Reported measurements

By experiment, one obtains for Na2SO4 (oF56) a unit cell of a = 5.86 Å.

Measurements on Te (hex) yield a unit cell of a = 4.45 Å.

By experiment, one obtains for Er(NO3)3(H2O)3 a unit cell of a = 6.961 Å, b = 7.286 Å, c = 10.955 Å.

By experiment, one obtains for UO3 (cubic) a unit cell of a = 4.146 Å.

By experiment, one obtains for Na (P63/mmc, α (hcp), phase stable below -233 C) a unit cell of a = 3.767 Å, c = 6.154 Å.

Measurements on LiCrS2 (P-3m1, filled CdI2 type) yield a unit cell of a = 3.456 Å, c = 6.02 Å.

By experiment, one obtains for Li3FeF6 (α, cryolite-related orthorhombic) a unit cell of a = 9.62 Å, b = 8.49 Å, c = 5.03 Å.

By experiment, one obtains for Ti2AlNb (O, orthorhombic, approximate stoichiometry) a unit cell of b = 9.86 Å.